Measured properties

Experiment gives NaCl (Fm-3m, rocksalt, square of optical refractive index) an electronic permittivity of 2.25.
Experiment gives Sn (Fd-3m, α, background value in the free-carrier absorption region, 300 K) an electronic permittivity of 24.
Experiments find that NaCl (Fm-3m, rock salt) has an electronic permittivity of 2.35.
Experiment gives Cd3As2 (α) an electronic permittivity of 16.
Experiment gives ZnSe (ZnS structure) an electronic permittivity of 5.9.
Experiment gives NaI an electronic permittivity of 3.03.
Experiment gives Ge (Fd-3m, diamond) an electronic permittivity of 16.2.
Experiment gives CuAl0.2Ga0.8Se2 (from reflectivity at 3000-4000 cm-1, in the basal plane) an electronic permittivity of 6.78.
Experiment gives AgGaSe2 (along c) an electronic permittivity of 6.95.
Experiment gives Ca5(PO4)3F (apatite, along c) an electronic permittivity of 2.67.
Experiments find that CaWO4 (scheelite, along c) has an electronic permittivity of 3.75.
Experiment gives PbTe (cubic, 300 K) an electronic permittivity of 33.4.
Experiment gives CdSe (along c) an electronic permittivity of 6.07.
Experiments find that BaF2 has an electronic permittivity of 2.09.
Experiment gives CuAl0.5Ga0.5Se2 (from reflectivity at 3000-4000 cm-1, in the basal plane) an electronic permittivity of 6.48.
Experiments find that Hg0.6Cd0.4Te (300 K) has an electronic permittivity of 11.